As measured, HfV2 (Fd-3m, cubic Laves, MgCu2 type) is found to have a superconducting temperature of 9.3 K.

As measured, LaFe4P12 (Im-3, filled skutterudite) is found to have a superconducting temperature of 4.1 K.

Tc was studied experimentally, and its superconducting temperature equals 7.73 K.

As measured, Pb is found to have a superconducting temperature of 7.21 K.

As measured, Ho1.2Mo6Se8 (Chevrel (PbMo6S8 type)) is found to have a superconducting temperature of 6.1 K.

As measured, Hg0.5Bi0.5Sr2Ca0.65Y0.35Cu2O6 (1212, onset, as-synthesised) is found to have a superconducting temperature of 95 K.

Ti2GeC was studied experimentally, and its superconducting temperature equals 9.8 K.

As measured, Al (zero magnetic field) is found to have a superconducting temperature of 1.2 K.

As measured, Ba0.67K0.33BiO3 (perovskite) is found to have a superconducting temperature of 31 K.

In (f.c.t.) was studied experimentally, and its superconducting temperature equals 3.4035 K.

Tb1.2Mo6Se8 (Chevrel phase, upper end of transition width, zero pressure) was studied experimentally, and its superconducting temperature equals 5.7 K.

Sr2RuO4 (slightly underdoped, oxygen-deficient Sr2RuO(4-y)) was studied experimentally, and its superconducting temperature equals 0.9 K.

MoN (half of normal resistance lost) was studied experimentally, and its superconducting temperature equals 12 K.

As measured, Y0.9Mo0.1C1.45 (I-43d, D5_c) is found to have a superconducting temperature of 13.8 K.

Ta55Ir45 (amorphous) was studied experimentally, and its superconducting temperature equals 3.39 K.

Re (film, vapour-quenched disordered film, not bulk) was studied experimentally, and its superconducting temperature equals 7.5 K.

As measured, Tl (high purity, residual resistance ratio 4e-4) is found to have a superconducting temperature of 2.35 K.

As measured, LaSi10 is found to have a superconducting temperature of 6.7 K.

As measured, NbN0.82C0.11 (Fm-3m, B1 (NaCl), onset; analysed composition, O:Nb 0.0003) is found to have a superconducting temperature of 17.2 K.

Tl (hexagonal) was studied experimentally, and its superconducting temperature equals 2.4 K.

As measured, YBa2Cu3O6.5 (Y123) is found to have a superconducting temperature of 58 K.

GdBa2Cu3O6.9 (powder, approximate, oxygen deficiency about 0.1) was studied experimentally, and its superconducting temperature equals 90 K.

YBa2Cu3O7 (film, rf sputtered, annealed in oxygen at 850 C) was studied experimentally, and its superconducting temperature equals 89 K.

As measured, Y0.5La0.5Ba2Cu3O7 (orthorhombic, oxygen content 7-x) is found to have a superconducting temperature of 87 K.